Measured properties

composition & method & standard entropy [cal/(mol K)] \\
\hline
Ca(NO3)2(H2O)4 (298 K) & experiment & 89.7 \\
MnS2 (Pa-3, hauerite (pyrite type), 298.15 K) & experiment & 23.88 \\
SnBr2 (298 K) & experiment & 34.9 \\
W2C (298 K) & experiment & 19.113 \\
Na3PO4 (298.15 K) & experiment & 41.54 \\
SiO2 (amorphous, 298 K) & experiment & 11.8 \\
Au (298 K) & experiment & 11.3 \\
Ag2S (rhombic, 298 K) & experiment & 34.8 \\
PbSe (298 K) & experiment & 24.5 \\
SiC (F-43m, β, cubic, 298 K) & experiment & 4 \\
KAlSi3O8 (high sanidine, 298 K) & experiment & 56.9 \\
Th3N4 (298 K) & experiment & 42.7 \\